Laboratory data

V3B2 by measurement -> resistivity 19 μΩ cm
Ag (under normal conditions) by measurement -> resistivity 1.617 μΩ cm
YBa2Cu3O7 (film, at 87 GHz; oxygen content 7-δ, δ not stated; unirradiated epitaxial film, in the basal plane, 300 K) by measurement -> resistivity 284 μΩ cm
Al (polycrystal, well annealed, 293 K) by measurement -> resistivity 2.6 μΩ cm
W (ideal resistivity, 77 K) by measurement -> resistivity 0.56 μΩ cm
Be (printed as conductivity, 298 K) by measurement -> resistivity 4 μΩ cm
Rh (printed as conductivity, 273 K) by measurement -> resistivity 4.55 μΩ cm
Pb (approximate value, technical metal, 293 K) by measurement -> resistivity 21 μΩ cm